Reported measurements

When ZnSe (acceptor (-/0), substitutional on cation site, for Cr) is measured, the defect level above the valence band is 2.26 eV. When GaAs (acceptor, As site, for Si) is measured, the defect level above the valence band is 0.0345 eV. When SiC (P63mc, 4H, acceptor, epitaxial layer, for B) is measured, the defect level above the valence band is 0.35 eV. When Si (double donor +/++, interstitial, for Ti) is measured, the defect level above the valence band is 0.27 eV. Researchers measured SiC (F-43m, 3C, acceptor, deep boron level, for B) and found that its defect level above the valence band is 0.73 eV. Researchers measured GaP (acceptor, for Si) and found that its defect level above the valence band is 0.21 eV. When Si (for Cu pair (CuiCuS)) is measured, the defect level above the valence band is 0.1 eV. Researchers measured Ge (for Ag) and found that its defect level above the valence band is 0.13 eV. Researchers measured Ge (first acceptor level of double acceptor, substitutional, for Fe) and found that its defect level above the valence band is 0.34 eV. Researchers measured Si (interstitial Fe, donor, 0/+ transition, for Fe) and found that its defect level above the valence band is 0.39 eV. When Si (acceptor, optical ionisation energy, about 1e16 dopants per cm3, for B, 4.2 K) is measured, the defect level above the valence band is 0.046 eV. When SiC (P63mc, 6H, acceptor, isolated substitutional, for B) is measured, the defect level above the valence band is 0.3 eV. Researchers measured ZnSe (approximate optical threshold for hole excitation, M-centre, residual Cu in Mn-doped samples, for Cu) and found that its defect level above the valence band is 0.7 eV. Researchers measured CdTe (acceptor, for Cd vacancy) and found that its defect level above the valence band is 0.067 eV. Researchers measured Si (for Au) and found that its defect level above the valence band is 0.58 eV. When Si (acceptor, from slope below 50 K, for B) is measured, the defect level above the valence band is 0.043 eV. Researchers measured GaP (F-43m, acceptor, for Be) and found that its defect level above the valence band is 0.057 eV. When ZnTe (acceptor, Zn site, ionization energy, for Li) is measured, the defect level above the valence band is 0.06 eV. When CdTe (donor, isolated impurity, for Fe) is measured, the defect level above the valence band is 0.6 eV. When Ge (first acceptor level, Cu-, substitutional, for Cu) is measured, the defect level above the valence band is 0.04 eV. When GaAs (acceptor, lower of two levels, semi-insulating, for Ga antisite (GaAs) related defect with trigonal symmetry) is measured, the defect level above the valence band is 0.1 eV. Researchers measured GaAs (F-43m, zincblende, acceptor, Ga site, for Mg) and found that its defect level above the valence band is 0.028 eV. When Si (acceptor, for dislocation) is measured, the defect level above the valence band is 0.06 eV. When Ge (acceptor, for Zn) is measured, the defect level above the valence band is 0.033 eV.